As measured, PrFe2 (Fd-3m, polycrystal, MgCu2 type, single Fe site, easy direction [100], for Fe, 4 K) is found to have a hyperfine field of 190 kOe.
As measured, KFe(Fe(CN)6) (soluble Prussian blue, high-spin Fe3+ site, for Fe, 1.6 K) is found to have a hyperfine field of 536 kOe.
As measured, Fe2O3 (powder, α (haematite), extrapolated to 0 K, for Fe, 0 K) is found to have a hyperfine field of 544 kOe.
As measured, Fe3Si (Fe(I) site, for Fe, 85 K) is found to have a hyperfine field of 320 kOe.
As measured, Fe89Zr11 (amorphous, average of field distribution, melt-spun, zero applied field, for Fe, 140 K) is found to have a hyperfine field of 182 kOe.
As measured, Fe5C2 (Fe site with lowest field of three, for Fe) is found to have a hyperfine field of 110 kOe.
EuLiH3 (Pm-3m, cubic perovskite, extrapolated to 0 K, for Eu, 0 K) was studied experimentally, and its hyperfine field equals 251 kOe.
As measured, Fe3(PO4)2(H2O)8 (Fe site 1, for Fe, 5 K) is found to have a hyperfine field of 268 kOe.
As measured, Sr2FeMoO6 (polycrystal, tetragonal double perovskite, Fe neighbouring mis-site defect, annealed 1300 C, for Fe, 10 K) is found to have a hyperfine field of 500 kOe.
Fe0.9824C0.0176 (martensite, Fe nearest neighbour to octahedral C, for Fe, 298 K) was studied experimentally, and its hyperfine field equals 274 kOe.
As measured, CoO (at Fe3+ probe ions, for Fe, 78 K) is found to have a hyperfine field of 557 kOe.
EuS (for Eu, 0 K) was studied experimentally, and its hyperfine field equals 342 kOe.